Experimental results

## Mg2SiO4 (Pnma, forsterite)
Measured results
microindentation hardness: 1200 kgf/mm²

## MnTe0.6Se0.4 (P63/mmc, polycrystal, NiAs type)
Measured results
microindentation hardness: 208 kgf/mm²